{"formula": "In2Cl3", "source": "measured", "unit cell": "a = 12.61 Å, b = 25.24 Å, c = 14.56 Å"}
{"formula": "TiZr (P63/mmc, hcp α)", "source": "measured", "unit cell": "a = 3.1 Å, c = 4.92 Å"}